Laboratory data

| composition | second-harmonic coefficient [pm/V], lab-measured |
|---|---|
| Te (at 28000 nm, d11) | 570 |
| AgGaS2 (at 10600 nm, d36) | 12 |
| GaAs (at 1060 nm, d14) | 140 |
| AgGaS2 (d36) | 12 |
| CsB3O5 (d14) | 0.75 |
| KB5O8(H2O)4 (at 532.1 nm, d33) | 0.05 |
| Nd0.04Y0.96Al3(BO3)4 (at 1062 nm, d11) | 1.7 |
| RbTiOAsO4 (at 1064 nm, d33) | 16 |
| KTiOAsO4 (d24) | 3.2 |
| NaIO4(H2O)3 (at 1064 nm, d33) | 1.9 |
| KTiOAsO4 (mm2, d33, fundamental 1064 nm where available) | 16 |
| LiNbO3 (d31) | -4.3 |
| RbH2PO4 (at 1060 nm, d36) | 0.4 |
| ZnSe (at 4700 nm, d14, referenced to GaAs d14 = 94 pm/V) | 20 |
| LiNbO3 (at 1064 nm, d33, Li/Nb = 0.946 (congruent melt), relative to quartz d11) | -30 |
| BaB2O4 (at 1064 nm, β, d33) | -0.1 |
| Se (at 10600 nm, gray, d11) | 97 |
| Ba2NaNb5O15 (at 1064 nm, d31) | -13 |
| LiTaO3 (d33, for mid-infrared use) | 11 |
| Ag3AsS3 (at 10600 nm, proustite, d31) | 11 |
| LiIO3 (at 1064.2 nm, α, d33, absolute value, from ratio to d31) | 4.6 |
| KNbO3 (at 1064 nm, d32, absolute measurement) | 11 |
| CdGeAs2 | 236 |
| Gd2(MoO4)3 (at 1064 nm, orthorhombic, class mm2, d33) | -0.044 |